Reported measurements

Researchers measured C (Fd-3m, diamond) and found that its Young's modulus is 1177 GPa.

When Ti (polycrystal, commercially pure 99.5%, annealed, 298 K) is measured, the Young's modulus is 105 GPa.

When BeO (ceramic, static modulus, unirradiated, 95% dense, 5 um grains) is measured, the Young's modulus is 355 GPa.

Researchers measured Pb (polycrystal, rolled) and found that its Young's modulus is 15.7 GPa.